Laboratory data

Experiment gives Si (donor, ground state, for As) a defect level below the conduction band of 53.73 meV.

Experiments find that Ge (substitutional donor, for As, 10 K) has a defect level below the conduction band of 14.17 meV.